composition & method & unit cell \\
\hline
Na3AlF6 (cryolite, monoclinic) & experiment & b = 5.62 Å, c = 7.82 Å \\